C12SbF5 (conductivity, in the basal plane, 298 K) | experimental | resistivity 2 μΩ cm
Na (ideally pure element, intrinsic part, 150 K) | experimental | resistivity 2 μΩ cm
Ni0.80Co0.20 (77 K) | experimental | resistivity 3.9 μΩ cm
Fe0.156Ni0.844 (100 K) | experimental | resistivity 4.97 μΩ cm
Li (273 K) | experimental | resistivity 8.33 μΩ cm
Pt (residual resistivity subtracted, 295 K) | experimental | resistivity 10.42 μΩ cm
Mg (293 K) | experimental | resistivity 4.35 μΩ cm
Cr (Im-3m, bcc) | experimental | resistivity 13 μΩ cm
Na (electrical conductivity, 273 K) | experimental | resistivity 4.31 μΩ cm
Pd0.897Rh0.103 (annealed, 10 wt% Rh alloy) | experimental | resistivity 26 μΩ cm
Cu0.854Zn0.146 (0% cold work, from relative conductivity) | experimental | resistivity 4.52 μΩ cm
Ga (77 K) | experimental | resistivity 2.75 μΩ cm
Na (Im-3m, bcc, ideal resistivity, impurity part subtracted, 273.15 K) | experimental | resistivity 4.27 μΩ cm
Ta (293 K) | experimental | resistivity 13.4 μΩ cm
Ru (P63/mmc, hcp, in the basal plane, 800 K) | experimental | resistivity 24.8 μΩ cm
Mo2B (I4/mcm, CuAl2 type) | experimental | resistivity 40 μΩ cm
Li (298 K) | experimental | resistivity 9 μΩ cm
Cu (bulk electrical conductivity) | experimental | resistivity 1.69 μΩ cm
Mo (Im-3m, bcc, 273 K) | experimental | resistivity 5.17 μΩ cm
Cu0.030Au0.970 (alloy, composition converted from wt%, 100 K) | experimental | resistivity 2 μΩ cm
Th (Fm-3m, α, fcc, 298 K) | experimental | resistivity 15.7 μΩ cm
Ba (bcc, 293 K) | experimental | resistivity 33 μΩ cm
YBa2Cu3O7 (film, epitaxial film, in the basal plane, 270 K) | experimental | resistivity 224 μΩ cm
C (graphite, recrystallized pyrolytic graphite, type AB, along c, 298 K) | experimental | resistivity 20000 μΩ cm
Pd (printed as electrical conductivity) | experimental | resistivity 10.8 μΩ cm
Re (293 K) | experimental | resistivity 21 μΩ cm
Sc (P63/mmc, α, close-packed hexagonal, along a, 298 K) | experimental | resistivity 70.9 μΩ cm
Hf (hcp, 298 K) | experimental | resistivity 35 μΩ cm
ZnAg (298 K) | experimental | resistivity 6.2 μΩ cm
Ta (2000 K) | experimental | resistivity 78.9 μΩ cm
U (273 K) | experimental | resistivity 24 μΩ cm
Ta4.5Si (293 K) | experimental | resistivity 174.5 μΩ cm